Laboratory data

Q: What refractive index has been measured for RbH2AsO4 (at 694 nm, in the basal plane, 293 K)?
A: 1.55.

Task: give the experimental result for Mg1.56Fe0.44SiO4 (Pnma, at 589 nm, olivine, greatest principal value).
Answer: refractive index 1.716

Q: What refractive index has been measured for BaSO4 (at 589 nm, barytes, least principal value)?
A: 1.637.

Task: give the experimental result for GaAs (at 918 nm).
Answer: refractive index 3.569

Q: What refractive index has been measured for NaK3(SO4)2 (at 589 nm, in the basal plane)?
A: 1.493.

Q: What refractive index has been measured for Y3Al5O12 (garnet, Ce-doped scintillator, emission peak 550 nm)?
A: 1.82.

Task: give the experimental result for Ca3Al2O6 (at 589 nm, cubic).
Answer: refractive index 1.71

Task: give the experimental result for LiKSO4 (at 486.1 nm, hexagonal, along c).
Answer: refractive index 1.4759

Task: give the experimental result for GdF3 (film, at 193 nm).
Answer: refractive index 1.58

Task: give the experimental result for Na4SiO4 (at 589 nm, greatest principal value).
Answer: refractive index 1.537

Task: give the experimental result for GaN (P63mc, wurtzite).
Answer: refractive index 2.33

Task: give the experimental result for NaFe3(PO4)2(OH)4(H2O)2 (P41, at 589 nm, avelinoite, in the basal plane).
Answer: refractive index 1.803

Q: What refractive index has been measured for GaSb (F-43m, sphalerite)?
A: 3.9.

Task: give the experimental result for AgBr (at 431 nm).
Answer: refractive index 2.36

Q: What refractive index has been measured for Na3PO4(H2O)12 (at 589 nm, along c, 298 K)?
A: 1.452.

Q: What refractive index has been measured for Pb(UO2)2(PO4)2(H2O)2 (at 589 nm, przhevalskite)?
A: 1.749.

Task: give the experimental result for MnAl2Si2O6(OH)4 (at 589 nm, carpholite, middle principal value).
Answer: refractive index 1.63

Task: give the experimental result for Al2O3 (at 2000 nm).
Answer: refractive index 1.76

Task: give the experimental result for Al2O3 (R-3c, sapphire, green light, in the basal plane).
Answer: refractive index 1.771

Q: What refractive index has been measured for Y3Al5O12 (at 1000 nm, Nd-doped, about 1e20 per cm3)?
A: 1.82.

Task: give the experimental result for Zn2Cu(AsO4)2 (at 589 nm, stranskiite, greatest principal value).
Answer: refractive index 1.874

Task: give the experimental result for Si3N4 (amorphous, film, PECVD at 360 C, typical value).
Answer: refractive index 2

Q: What refractive index has been measured for KPb2Br5 (P21/c, at 630 nm, monoclinic, greatest principal value)?
A: 2.247.

Task: give the experimental result for MgCrO4(H2O)7 (at 589 nm, orthorhombic, middle principal value).
Answer: refractive index 1.55